[experimental] Cr (heat of sublimation): cohesive energy = 397.2 kJ/mol
[experimental] Sb (standard enthalpy of atomization at 298 K, 298 K): cohesive energy = 264 kJ/mol
[experimental] Sm (sublimation enthalpy to monatomic gas at 298 K, 298 K): cohesive energy = 206.7 kJ/mol
[experimental] PbSO4 (atomisation enthalpy at 298 K, 298.15 K): cohesive energy = 2390.4 kJ/mol
[experimental] Lu (enthalpy of formation of monatomic gas): cohesive energy = 414 kJ/mol
[experimental] Th (fcc): cohesive energy = 598 kJ/mol
[experimental] Mn (enthalpy of sublimation to gaseous atoms): cohesive energy = 281 kJ/mol
[experimental] Ir (enthalpy of atomisation at 298 K, 298 K): cohesive energy = 669 kJ/mol
[experimental] Kr (solid): cohesive energy = 11 kJ/mol
[experimental] Fe3O4 (standard enthalpy of atomisation at 298 K, 298 K): cohesive energy = 3364 kJ/mol
[experimental] Au (standard enthalpy of atomization at 25 C, most stable form, 298 K): cohesive energy = 344 kJ/mol
[experimental] Er (enthalpy of atomisation at 298 K, 298 K): cohesive energy = 315 kJ/mol